- KAlSi3O8 (C2/m, orthoclase, natural Or94 grains, cylindrical diffusion model, uncertain by over tenfold, for Rb, along ac plane, 973 to 1073 K): diffusion prefactor D0 (measured) 38 cm²/s
- Cd (for Cd, 383 to 556 K): diffusion prefactor D0 (measured) 0.14 cm²/s
- InAs (for Cd): diffusion prefactor D0 (measured) 0.00074 cm²/s
- Al (Fm-3m, fcc, bulk self-diffusion, for Al): diffusion prefactor D0 (measured) 1.7 cm²/s
- V (for V, 1873 to 2163 K): diffusion prefactor D0 (measured) 58 cm²/s
- Cu (fcc, for Cu): diffusion prefactor D0 (measured) 0.2 cm²/s
- Ge (for Zn): diffusion prefactor D0 (measured) 0.4 cm²/s
- Fe (Fm-3m, polycrystal, γ, for Cr, 1233 to 1669 K): diffusion prefactor D0 (measured) 10.8 cm²/s
- Cu0.88Al0.12 (for Al): diffusion prefactor D0 (measured) 6.76 cm²/s
- Au (for Au): diffusion prefactor D0 (measured) 0.107 cm²/s
- Ca3Si2O7 (for Ca): diffusion prefactor D0 (measured) 0.01 cm²/s
- Si (for Pt, 1073 to 1273 K): diffusion prefactor D0 (measured) 150 cm²/s
- Sn (β, for Sn, along c): diffusion prefactor D0 (measured) 7.7 cm²/s
- Fe (ferrite (α, bcc), paramagnetic state, for Fe): diffusion prefactor D0 (measured) 1.6 cm²/s
- Sn (β, for Sn, in the basal plane): diffusion prefactor D0 (measured) 21 cm²/s
- Fe (Im-3m, bcc, for C): diffusion prefactor D0 (measured) 2.2 cm²/s
- Si (neutral-defect term of the doping-dependent diffusivity, for B): diffusion prefactor D0 (measured) 0.037 cm²/s
- Cu (polycrystal, for V, 995 to 1342 K): diffusion prefactor D0 (measured) 2.48 cm²/s
- Cd (P63/mmc, hcp, for Cd, in the basal plane): diffusion prefactor D0 (measured) 0.1 cm²/s
- Fe0.96Zn0.04 (α, chemical diffusion, paramagnetic region, for Zn, 1072 to 1169 K): diffusion prefactor D0 (measured) 19 cm²/s
- W (for C, 1373 to 3073 K): diffusion prefactor D0 (measured) 0.012 cm²/s
- Si (substitutional mechanism, for Al): diffusion prefactor D0 (measured) 4.8 cm²/s
- Si (intrinsic diffusion, for As): diffusion prefactor D0 (measured) 9.17 cm²/s
- Fe (dilute, for Cr, 1184 to 1665 K): diffusion prefactor D0 (measured) 0.0718 cm²/s